Experimental results

| compound | bulk modulus [GPa], measured |
|---|---|
| Ni3V2O8 (orthorhombic kagome staircase, third-order Birch-Murnaghan fit to 23 GPa, 298 K) | 139 |
| Ta2AlC (MAX phase) | 251 |
| Zn | 59 |
| Sn | 60 |